Task: give the experimental result for PbMoO4 (at 671 nm, wulfenite, Li line, along c).
Answer: refractive index 2.304

Q: What refractive index has been measured for LiTaO3 (at 589 nm, greatest principal value)?
A: 2.1902.

Q: What refractive index has been measured for Rb4Ce(SO4)4(H2O)3 (at 589 nm, middle principal value)?
A: 1.564.

Q: What refractive index has been measured for NH4H2PO4 (at 589 nm, in the basal plane, 298 K)?
A: 1.525.

Q: What refractive index has been measured for Sn (film, at 1500 nm, white tin, 78 K)?
A: 2.09.

Task: give the experimental result for Pb2Cl2CO3 (at 589 nm, phosgenite, in the basal plane).
Answer: refractive index 2.114

Task: give the experimental result for Na6Mg(SO4)4 (at 589 nm, least principal value).
Answer: refractive index 1.4855

Q: What refractive index has been measured for LaF3 (at 550 nm)?
A: 1.6.

Q: What refractive index has been measured for Al2SiO5 (kyanite, red light, middle principal value)?
A: 1.72.

Q: What refractive index has been measured for Be3Al2Si6O18 (at 589 nm, beryl, aquamarine, least principal value)?
A: 1.57.

Task: give the experimental result for YF3 (film, at 193 nm).
Answer: refractive index 1.61

Task: give the experimental result for Zn(BrO3)2(H2O)6 (Pa-3, at 589 nm).
Answer: refractive index 1.5452